Measured properties

composition, source, saturation moment per atom [μB]
"Fe16N2 (I4/mmm, film, α″, polycrystalline film containing the α″ phase)", experimental, 2.67
NpAl2 (Fd-3m), experimental, 0.5
"Lu2Fe17N2.6 (nitrogen content approximate, 4.2 K)", experimental, 1.81
"Tm3Fe5O12 (Ia-3d, garnet, spontaneous moment extrapolated to 0 K, 0 K)", experimental, 0.05
"URhGe (ordered moment, per U)", experimental, 0.13
"Co (P63/mmc, hcp, 0 K)", experimental, 1.7
"Dy3Fe27.9V1.1H3.9 (C2/m, powder, 298 K)", experimental, 1.09
"Gd (α (hcp), easy axis 30 degrees from c, 0 K)", experimental, 7.63
"NdFeSi (P4/nmm, PbFCl type)", experimental, 0.467
Fe0.803Al0.197 (extrapolated to 0 K), experimental, 1.74
Y2Co12.4Si1.6B (4.2 K), experimental, 0.729
Ni0.9326Cr0.0674 (extrapolated to 0 K from magnetization above 110 K), experimental, 0.3
"Ni2MnSn (Fm-3m, L2_1 Heusler)", experimental, 1.05
"Y2CaFe4SnO12 (Ia-3d, garnet, saturation moment per formula unit at 0 K, 0 K)", experimental, 0.26
"Gd2Co7 (amorphous, film, 4.2 K)", experimental, 0.467
Co2TiGe (at 4.2 or 5 K), experimental, 0.485